Measured properties

formula & method & density [g/cm³] \\
\hline
KIO4 (I41/a, tetragonal, H0_4) & experiment & 3.618 \\
Ba4Ga4GeSe12 (tetragonal, X-ray density) & experiment & 5.153 \\
OsAs2 (omeiite) & experiment & 11.21 \\
FeAsO4(H2O)2 (Pbca, scorodite) & experiment & 3.2 \\